Measured properties

- Zn (along c, 273 to 373 K): linear thermal expansion coefficient (measured) 57 10⁻⁶/K
- MgF2 (along c, 283 K): linear thermal expansion coefficient (measured) 13.7 10⁻⁶/K
- Pt (Fm-3m, fcc, 298 K): linear thermal expansion coefficient (measured) 8.8 10⁻⁶/K
- Al (unalloyed construction-grade aluminium): linear thermal expansion coefficient (measured) 24 10⁻⁶/K